Reported measurements

According to lab measurements, CrCl3(H2O)6 (trans-[CrCl2(H2O)4]Cl·2H2O isomer) has a unit cell of b = 6.84 Å.

In the laboratory, Ba5Ta4O15 (P-3m1, 5H) shows a unit cell of a = 5.78 Å, c = 11.82 Å.

In the laboratory, Na5Fe3F14 (P42212, γ, tetragonal chiolite type, quenched high-temperature phase, 298 K) shows a unit cell of c = 10.38 Å.

In the laboratory, C19DyCl3 (stage 2 graphite intercalation compound, c-axis identity period (layer repeat)) shows a unit cell of c = 12.9 Å.

In the laboratory, LiZn2(BH4)5 (powder, Cmca, 298 K) shows a unit cell of a = 8.62 Å, b = 17.9 Å, c = 15.41 Å.

In the laboratory, Cu2O (cuprite) shows a unit cell of a = 4.27 Å.

According to lab measurements, Hg2TeO3 (magnolite) has a unit cell of a = 5.96 Å, b = 10.58 Å, c = 3.75 Å.

In the laboratory, ZrAg (P4/nmm, B11) shows a unit cell of a = 3.47 Å, c = 6.6 Å.